Laboratory data

| compound | elastic constant C11 [GPa], experimental |
|---|---|
| Gd3Sc2Ga3O12 | 277 |
| HfV2 (Laves C15, 200 K) | 128 |
| TiN (cubic) | 625 |
| Fe | 229 |